Measured properties

| composition | resistivity [μΩ cm], experimental |
|---|---|
| Pt0.848Ir0.152 (formula converted from nominal weight percent) | 28.5 |
| Ni0.81Fe0.19 (film, approximate, varies with thickness and deposition, 293 K) | 22 |
| Pr | 75 |
| Cu0.418Pd0.582 (polycrystal, 273 K) | 46.5 |
| Ni (Fm-3m, fcc, 298 K) | 7.14 |
| Nb (Im-3m, bcc) | 13.3 |
| Ag0.798Pd0.202 (80 wt% Ag, 300 K) | 10.17 |
| Nd (defect contribution subtracted, 298 K) | 59 |